Measured properties

When WO3 is measured, the formation enthalpy is -199 kcal/mol.